Values from experiment

[experimental] Nb5Ge3 (I4/mcm, W5Si3 type, shortest, Ge(1) chains along c, for Ge-Ge): bond length = 2.568 Å
[experimental] NH4H2PO4 (average P-O bond length, for P-O): bond length = 1.537 Å